Experiment gives KV(SO4)2(H2O)12 (cubic alum) a melting point of 20 °C. Experiment gives K2Tl (incongruent) a melting point of 242 °C. Experiment gives PtF4 a melting point of 627 °C. Experiments find that Cu (freezing point) has a melting point of 1083 °C. Experiment gives TaCl5 a melting point of 219 °C. Experiment gives Mg(ClO4)2(H2O)6 a melting point of 185 °C. Experiments find that Al2O3 (R-3c, ruby, Cr3+-doped laser crystal) has a melting point of 2050 °C. Experiment gives Ca3Si2O7 (incongruent) a melting point of 1464 °C.